(NH4)3PO4(H2O)3 (298 K) by measurement -> formation enthalpy -612.8 kcal/mol